compound & method & Young's modulus [GPa] \\
\hline
Zn (along c) & experiment & 35 \\
Y3Al5O12 (Ia-3d, garnet, Yb-doped) & experiment & 317 \\
BaTiO3 (c domain, polarization down, along c) & experiment & 135 \\
MnAs (from measured elastic compliances, 1/s11, in the basal plane) & experiment & 38 \\
C (Fd-3m, diamond, 293 K) & experiment & 1230 \\
Zn (polycrystal, polycrystalline average) & experiment & 100 \\
SiC (ceramic, hot-pressed, <1% porosity) & experiment & 430 \\
In (I4/mmm, body-centered tetragonal, 80 K) & experiment & 18 \\
Au (along [111]) & experiment & 112 \\
Nb & experiment & 104 \\
Sn (body-centred tetragonal) & experiment & 53 \\
Ni (polycrystal, magnetically saturated, quasi-isotropic, 93 K) & experiment & 244 \\
Y3Al5O12 (Nd-doped laser crystal) & experiment & 317 \\
Al2O3 (ceramic, 99.6% Al2O3 substrate) & experiment & 370 \\
Cu (before neutron irradiation) & experiment & 112 \\
SiC (film, polycrystalline, chemical vapor deposited) & experiment & 436 \\
Gd (P63/mmc, α, close-packed hexagonal, 300 K) & experiment & 56 \\
Ni80.2P19.8 (amorphous, film, electroless film, 11.5 wt% P, 50 nm indentation depth) & experiment & 130 \\
W (polycrystal, wire or filament) & experiment & 406 \\
Zn (hcp) & experiment & 98 \\
Fe (along [100]) & experiment & 132 \\
ThO2 (ceramic, hot-pressed, 298 K) & experiment & 254 \\
Cu (polycrystal, 293 K) & experiment & 123 \\
C (graphite, whisker, along fibre axis) & experiment & 676 \\